Experimental results

[lab-measured] FeO (rocksalt): magnetic order = antiferromagnetic